Measured properties

ClFO3 (solid) by measurement -> heat of fusion 3.83 kJ/mol
B2O3 by measurement -> heat of fusion 24.48 kJ/mol
TeO2 by measurement -> heat of fusion 29.079 kJ/mol
PbSeO3 (incongruent) by measurement -> heat of fusion 37.7 kJ/mol
MgF2 (P42/mnm, sellaite) by measurement -> heat of fusion 58.1 kJ/mol
NbO by measurement -> heat of fusion 67 kJ/mol
K2MgCl4 by measurement -> heat of fusion 44.98 kJ/mol
Ga by measurement -> heat of fusion 5.6 kJ/mol
GeS2 by measurement -> heat of fusion 16.3 kJ/mol